Laboratory data

Experiments find that CoMn2O4 has a Curie temperature of 80 K.

Experiments find that YCo3 (crystalline) has a Curie temperature of 300 K.